Values from experiment

formula & method & monoclinic angle β [°] \\
\hline
MnSO4(H2O) (szmikite) & experiment & 118.1 \\
CoCl2(H2O)6 (CoCl2·6H2O type, monoclinic) & experiment & 122.33 \\
CuBr2 & experiment & 121 \\
Ag2In2GeS6 (monoclinic) & experiment & 109.51 \\